Values from experiment

- Yb (α (fcc), 298 K): Vickers hardness (lab-measured) 21 kgf/mm²
- Ti0.771V0.176Al0.053 (β, quenched from beta field, composition converted from nominal wt%): Vickers hardness (lab-measured) 245 kgf/mm²